Researchers measured PbSO4 (Pnma, anglesite, 298.15 K) and found that its standard entropy is 148.5 J/(mol K).
Researchers measured ZnAl2O4 (298 K) and found that its standard entropy is 87.1 J/(mol K).